## GaN (P63mc, film, wurtzite, Mg-doped p-type epitaxial layer, 30 to 40 ohm cm, 298 K)
Lab-measured results
hole mobility: 10 cm²/(V s)

## Pb0.9Sn0.1Te (7e+18 carriers per cm³, p-type, Bi-doped, 0.005 mole % in mixture, Hall, 77 K)
Lab-measured results
hole mobility: 6200 cm²/(V s)

## Hg0.6912Cd0.3088Te (film, p-type, As-doped, LPE layer, 77.2 K)
Lab-measured results
hole mobility: 275 cm²/(V s)

## InP (F-43m, cubic ZnS, heavy holes, 300 K)
Lab-measured results
hole mobility: 150 cm²/(V s)

## Si (intrinsic (lattice) mobility, drift, 298 K)
Lab-measured results
hole mobility: 480 cm²/(V s)

## PbTe (1.9e+18 carriers per cm³, p-type, Au-doped 1.28e-3 at.%, Hall, 300 K)
Lab-measured results
hole mobility: 880 cm²/(V s)

## Ar (solid, drift, 84 K)
Lab-measured results
hole mobility: 0.023 cm²/(V s)

## DyB66 (Hall, 300 K)
Lab-measured results
hole mobility: 10 cm²/(V s)

## Cu2S (3.3e+18 carriers per cm³, p-type, undoped, 300 K)
Lab-measured results
hole mobility: 4.75 cm²/(V s)

## Cu2S (film, 2.6e+19 carriers per cm³, p-type, evaporated, 300 K)
Lab-measured results
hole mobility: 3.6 cm²/(V s)

## Si (intrinsic (lattice) mobility, Hall, 298 K)
Lab-measured results
hole mobility: 365 cm²/(V s)

## PbS (300 K)
Lab-measured results
hole mobility: 600 cm²/(V s)

## Ta (Hall, 298 K)
Lab-measured results
hole mobility: 7.48 cm²/(V s)

## Se (1e+14 carriers per cm³, trigonal, approximate, thermally activated mobility, not lattice-limited, Hall, 298 K)
Lab-measured results
hole mobility: 0.15 cm²/(V s)

## LaCuOSe (Mg-doped, degenerate p-type, approximate value)
Lab-measured results
hole mobility: 4 cm²/(V s)

## MoSi2 (P6222, CrSi2 type, hexagonal, 300 K)
Lab-measured results
hole mobility: 200 cm²/(V s)